Experimental results

Zn(OH)2 (298 K) | experimental | standard entropy 81 J/(mol K)
Cd (hexagonal, 298.15 K) | experimental | standard entropy 52 J/(mol K)
CrF3 (R-3c, 298 K) | experimental | standard entropy 94 J/(mol K)
AlI3 (298 K) | experimental | standard entropy 188 J/(mol K)
Ca(NO3)2(H2O)2 (298 K) | experimental | standard entropy 269 J/(mol K)
NH4ClO4 (Pnma, orthorhombic, H0_2, 298 K) | experimental | standard entropy 184 J/(mol K)
NH4Cl (α, cubic, 298 K) | experimental | standard entropy 95 J/(mol K)
Mo (bcc, 298.15 K) | experimental | standard entropy 29 J/(mol K)
MgSO4(H2O)7 (P212121, epsomite, 298 K) | experimental | standard entropy 372 J/(mol K)
PuO2 (Fm-3m, fluorite, 298 K) | experimental | standard entropy 66 J/(mol K)
Cu0.75Fe2.25O4 | experimental | standard entropy 152 J/(mol K)
NH4H2AsO4 (298 K) | experimental | standard entropy 172 J/(mol K)
Ca4Al2(CO3)0.5(OH)13(H2O)2.5 (AFm, 298 K) | experimental | standard entropy 622 J/(mol K)
KHSO4 (298 K) | experimental | standard entropy 138 J/(mol K)
As2O5 (amorphous, 298 K) | experimental | standard entropy 105 J/(mol K)
Ca12Al14O33 (298 K) | experimental | standard entropy 1040 J/(mol K)